Values from experiment

Measurements on InP (F-43m, zinc-blende) yield an electronic permittivity of 9.6.

By experiment, one obtains for ZnS (F-43m, zincblende) an electronic permittivity of 5.15.

By experiment, one obtains for GaAs (300 K) an electronic permittivity of 10.88.

Measurements on NaF (table mostly at 300 K) yield an electronic permittivity of 1.7.

Measurements on SrO (Fm-3m, NaCl type) yield an electronic permittivity of 3.31.

By experiment, one obtains for InAs (F-43m, zinc blende, 300 K) an electronic permittivity of 11.8.

Measurements on CdGeAs2 (I-42d, chalcopyrite, along c) yield an electronic permittivity of 12.867.

By experiment, one obtains for GeS (along b, 298 K) an electronic permittivity of 12.

Measurements on Cu1.9Ge1.1Se2.7P0.3 (F-43m, polycrystal, zincblende, p-type, 298 K) yield an electronic permittivity of 11.

By experiment, one obtains for BaF2 (Fm-3m, fluorite, 298 K) an electronic permittivity of 2.15.

Measurements on ZrS2 (P-3m1, CdI2 type, in the basal plane, 298 K) yield an electronic permittivity of 9.23.

By experiment, one obtains for GaSb (F-43m, zincblende, 4 K) an electronic permittivity of 14.44.

Measurements on GaP (low-frequency limit of interband (electronic) response) yield an electronic permittivity of 8.6.

By experiment, one obtains for CdO an electronic permittivity of 5.4.

By experiment, one obtains for GaN an electronic permittivity of 5.7.

Measurements on Si (Fd-3m, diamond, 298 K) yield an electronic permittivity of 11.9.

By experiment, one obtains for MoS2 (P63/mmc, 2H, in the basal plane, 298 K) an electronic permittivity of 15.2.

Measurements on Al2SiO5 (sillimanite, at optical frequencies, along a) yield an electronic permittivity of 2.78.

Measurements on GaP (F-43m, zincblende, 300 K) yield an electronic permittivity of 9.09.

By experiment, one obtains for Se (crystalline, infrared, along c) an electronic permittivity of 10.6.

Measurements on AgCl (square of refractive index, labelled sodium D line) yield an electronic permittivity of 4.25.

By experiment, one obtains for CaWO4 (in the basal plane) an electronic permittivity of 3.4.

Measurements on ZnO yield an electronic permittivity of 4.03.

Measurements on ZnO (hexagonal, in the basal plane) yield an electronic permittivity of 3.7.